Task: give the experimental result for Cd3P2.
Answer: band gap 0.6 eV